[measured] Sn(HPO4)2(H2O) (α): density = 3.12 g/cm³
[measured] Na2Ca2(CO3)3 (shortite): density = 2.6 g/cm³
[measured] BN (E phase (explosion phase), shock-synthesised, stabilised by several percent boron oxide): density = 2.5 g/cm³
[measured] KBrO3 (hexagonal, 298 K): density = 3.27 g/cm³
[measured] NiO(OH): density = 4.15 g/cm³
[measured] Ca2Al2SiO7 (gehlenite): density = 3.07 g/cm³
[measured] Mo2C (α): density = 8.9 g/cm³
[measured] CaIn2S4 (Fd-3m, spinel): density = 4.198 g/cm³
[measured] Pr2Fe17 (R-3m, Th2Zn17 type, X-ray density): density = 7.71 g/cm³
[measured] CoSO4 (orthorhombic, 298 K): density = 3.71 g/cm³
[measured] TiS2: density = 3.28 g/cm³
[measured] Y3Al5O12 (Ia-3d, garnet, specific gravity): density = 4.6 g/cm³